Values from experiment

Measurements on KSrBP2O8 (I-42d, shortest, site shared by disordered K and Sr, for Sr-O) yield a bond length of 2.676 Å.
By experiment, one obtains for Ca2B6O11(H2O)5 (colemanite, phase II, hydroxyl O(8)-H(83), unprimed, for O-H, 253 K) a bond length of 0.89 Å.
By experiment, one obtains for CaFe3Si2O8(OH) (P21/c, ilvaite, monoclinic, average over Fe(B) octahedron, Fe2+, for Fe-O) a bond length of 2.168 Å.
Measurements on TiFe2 (P63/mmc, MgZn2 type, for Fe-Fe) yield a bond length of 2.33 Å.
By experiment, one obtains for TeO2 (α, equatorial, shortest Te-O, for Te-O) a bond length of 1.9 Å.
Measurements on Th2MnN3 (Immm, U2CrN3 type, for Mn-N) yield a bond length of 1.896 Å.
By experiment, one obtains for Na3B3O4(OH)4 (shortest of five distinct B-O distances, symmetry-averaged, for B-O) a bond length of 1.34 Å.
Measurements on MgSO4(H2O)4 (mean of six in MeO6 octahedron, for Mg-O) yield a bond length of 2.077 Å.
Measurements on Th2Zn17 (R-3m, Th2Zn17 type, for Zn-Zn) yield a bond length of 2.56 Å.
By experiment, one obtains for AgO (P21/c, Ag(1) site, two linear oxygens; Ag(2)-O is shorter, for Ag-O) a bond length of 2.18 Å.
By experiment, one obtains for BaCO3 (witherite, mean over CO3 group, for C-O) a bond length of 1.287 Å.
By experiment, one obtains for YbBr3 (for Yb-Br) a bond length of 2.798 Å.
By experiment, one obtains for Tl4O3 (P21/m, monoclinic, shortest Tl(3+)-O distance, for Tl-O) a bond length of 2.2 Å.
Measurements on Na2B18Se16 (P-3, perseleno bridge, for Se-Se, 298 K) yield a bond length of 2.333 Å.
By experiment, one obtains for La1.9Ca1.1Cu2O6 (equatorial Cu-O, for Cu-O) a bond length of 1.913 Å.
By experiment, one obtains for Fe(OH)2 (CdX2 type (layered), for Fe-O) a bond length of 2.139 Å.